CrAs has an energy gap of 0 eV. It is a metal. How wide is the energy gap in HgCr2Se4? It's about 0.84 eV. The energy gap of CdCr2Se4 (1.3 eV) is narrower than that of CrVO4 (2.6 eV).